Experimental results

Q: What refractive index has been measured for Si3N4 (amorphous, film, CVD, visible)?
A: 2.

Q: What refractive index has been measured for Ca3(AsO4)2(H2O)9 (at 589 nm, least principal value)?
A: 1.585.

Task: give the experimental result for Gd3Ga5O12 (at 633 nm).
Answer: refractive index 1.966

Task: give the experimental result for K2Pb2Si2O7 (at 589 nm, along c).
Answer: refractive index 1.72

Q: What refractive index has been measured for KClO4 (at 486 nm, orthorhombic, middle principal value)?
A: 1.4779.

Q: What refractive index has been measured for NH4VO3 (at 589 nm, least principal value)?
A: 1.768.

Q: What refractive index has been measured for Mg9Si4O16F2 (at 589 nm, clinohumite, synthetic pure F compound, greatest principal value)?
A: 1.636.

Q: What refractive index has been measured for CaCO3 (R-3c, at 1229 nm, calcite, in the basal plane)?
A: 1.639.